Measured properties

As measured, Fe3Fe2Al(Si3AlO10)(OH)8 (chamosite) is found to have a unit cell of a = 5.36 Å, b = 9.31 Å, c = 14 Å.
YRu2 (P63/mmc, MgZn2 type (C14)) was studied experimentally, and its unit cell equals a = 5.26 Å, c = 8.85 Å.
As measured, Nd2WO6 (monoclinic) is found to have a unit cell of a = 5.53 Å, b = 11.37 Å.
As measured, FeSe (P63/mmc, NiAs type (B8)) is found to have a unit cell of a = 3.63 Å, c = 5.92 Å.
As measured, ZnCr2O4 (Fd-3m, spinel) is found to have a unit cell of a = 8.32 Å.
As measured, GaP (F-43m, zincblende, 298 K) is found to have a unit cell of a = 5.47 Å.
As measured, Cd0.5Fe1.5SnS4 (Fd-3m, spinel) is found to have a unit cell of a = 10.48 Å.
As measured, NaSm3(GeO4)2(OH)2 (E type) is found to have a unit cell of a = 13.78 Å, b = 12.15 Å, c = 5.28 Å.
As measured, Al2O3 (δ', spinel type, cations statistically distributed over tetrahedral and octahedral sites) is found to have a unit cell of a = 3.95 Å.
As measured, CaMgSiO4 (olivine) is found to have a unit cell of a = 11.08 Å, b = 6.37 Å, c = 4.82 Å.
As measured, Bi2Sr2Ca3Cu4O12 (2234) is found to have a unit cell of c = 44 Å.
Ca2P2O7 (β, tetragonal) was studied experimentally, and its unit cell equals a = 6.66 Å.
As measured, (As3S4)(SbF6) is found to have a unit cell of a = 20.45 Å, b = 5.99 Å, c = 9.61 Å.
Mn1.46Ga0.54O3 (cubic, α-Mn2O3 type, 298 K) was studied experimentally, and its unit cell equals a = 9.37 Å.
SrPbO3 (orthorhombic, Pnma setting) was studied experimentally, and its unit cell equals a = 5.96 Å, b = 8.32 Å, c = 5.86 Å.
As measured, Na3.26Mn3.48Ti1.26F14 (Fm-3m, fluorite) is found to have a unit cell of a = 5.22 Å.
U4Mo5Si3 (P63/mmc, MgZn2 type) was studied experimentally, and its unit cell equals a = 5.37 Å, c = 8.58 Å.
BaTiO3 (Pm-3m, cubic perovskite, 473 K) was studied experimentally, and its unit cell equals a = 4 Å.
As measured, Th3P4 (I-43d, Th3P4 type (cI28)) is found to have a unit cell of a = 8.62 Å.
Al3(OH)5((UO2)(PO4))4(H2O)5 (triangulite) was studied experimentally, and its unit cell equals a = 10.39 Å, b = 10.56 Å, c = 8.82 Å.
CaTi2O4 was studied experimentally, and its unit cell equals a = 3.14 Å, b = 9.73 Å, c = 9.98 Å.
As measured, NaVS2 is found to have a unit cell of a = 3.57 Å.
As measured, Hg(N3)2 (α) is found to have a unit cell of a = 10.63 Å, b = 6.26 Å, c = 6.32 Å.
As measured, ThC1.99 (monoclinic) is found to have a unit cell of a = 6.69 Å, b = 4.23 Å, c = 6.74 Å.
Ga4Sr (I4/mmm, BaAl4 type) was studied experimentally, and its unit cell equals a = 4.43 Å, c = 10.71 Å.
As measured, VC0.923 (cF8) is found to have a unit cell of a = 4.17 Å.
As measured, Si7Al9O23N3 (high-X (triclinic), composition approximate) is found to have a unit cell of a = 9.66 Å, b = 2.84 Å, c = 11.17 Å.
As measured, K4Ni(NO2)6 (J2_1 or related) is found to have a unit cell of a = 10.49 Å.
Co2SnO4 (Fd-3m, spinel) was studied experimentally, and its unit cell equals a = 8.66 Å.
As measured, Co(NH3)6(SO4)Br (K2PtCl6 type) is found to have a unit cell of a = 10.51 Å.
As measured, MoSi2 (C11, tetragonal) is found to have a unit cell of a = 3.2 Å, c = 7.85 Å.
PdSSe (PdS2 type, orthorhombic) was studied experimentally, and its unit cell equals a = 5.59 Å, b = 5.71 Å, c = 7.67 Å.